MgF2 (tetragonal, anisotropic) by measurement -> refractive index 1.4
ZnCO3 (at 589 nm, trigonal, along c) by measurement -> refractive index 1.6
CeO2 (film, at 2000 nm, coating material, approximate wavelength (near infrared)) by measurement -> refractive index 2.2
Mg6Cr2(CO3)(OH)16(H2O)4 (at 589 nm, stichtite, least principal value) by measurement -> refractive index 1.5